Reported measurements

| compound | magnetic order, lab-measured |
|---|---|
| Fe (alpha (bcc)) | ferromagnetic |
| CeCoGe2.1Si0.9 (I4mm, BaNiSn3 type) | antiferromagnetic |